Experimental results

composition	unit cell (measured)
ScB15.5CN (P-3m1, 3T)	a = 5.57 Å, c = 10.76 Å
BaWO4 (I41/a, H0_4 type)	a = 5.63 Å, c = 12.73 Å
In2Se3 (γ (hexagonal))	a = 7.13 Å, c = 19.38 Å
BaPbO3 (perovskite, cubic or pseudocubic cell)	a = 4.27 Å
CoZrF6 (R-3, LiSbF6 type, low-temperature form, at or below 273 K)	c = 13.96 Å
Co2CrGa (Fm-3m, L2_1)	a = 5.8 Å
K2Se (Fm-3m, fluorite or antifluorite)	a = 7.69 Å
Eu3O4Br (orthorhombic)	a = 11.99 Å, b = 11.85 Å, c = 4.12 Å
CuSm3SiS7 (hexagonal)	a = 10 Å
YBa4Cu3O9 (oxygen-deficient perovskite type, tetragonal; oxygen-deficient O(9-x))	a = 5.8 Å, c = 8.03 Å
Co (γ (β), face-centered cubic)	a = 3.54 Å
NaAlSi2O6(H2O) (Ia-3d, analcite)	a = 13.7 Å
CsSm(SO4)2(H2O)4	a = 6.58 Å, b = 19.06 Å, c = 8.84 Å
NdWO3N (I41/a, powder, scheelite)	a = 5.28 Å, c = 11.59 Å
CsBO2	c = 8.36 Å
K(Ga0.5Na0.5)F3 (perovskite)	a = 8.25 Å
Yb0.91Fe4Sb12 (Im-3, filled skutterudite)	a = 9.15 Å
SrPd3O4 (Pm-3n, powder, NaxPt3O4 type)	a = 5.83 Å
Sr3Ti2O7 (Ruddlesden-Popper n=2)	a = 3.9 Å
CaLi2 (P63/mmc, MgZn2 type (C14))	a = 6.25 Å, c = 10.23 Å
Sm6CdGe2S14 (rhombohedral)	a = 9.98 Å
NiSb (P63/mmc, NiAs type)	c = 5.13 Å
KH2AsO4 (H2_2 type)	a = 7.63 Å, c = 7.13 Å
LaOOH (monoclinic)	a = 6.57 Å, b = 3.93 Å, c = 4.42 Å
Ni0.99Fe2.02O4 (Fd-3m, spinel)	a = 8.34 Å
Ni11Re12B6 (Fm-3m, Cr23C6 type (tau))	a = 11.25 Å
CdSe (F-43m, zinc blende)	a = 6.08 Å
Fe2SiO4 (Fd-3m, γ (spinel), 300 K)	a = 8.23 Å
Zn2In2S5 (hexagonal, polytype VIa)	c = 92.55 Å
CrMoN2 (hcp)	a = 2.85 Å, c = 4.58 Å
SmFeNi3B (P6/mmm, CeCo4B type, 298 K)	a = 5.04 Å
Zn0.94Ni0.01Co0.05O (P63mc, powder, wurtzite, nominal composition, calcined at 1150 C)	c = 5.21 Å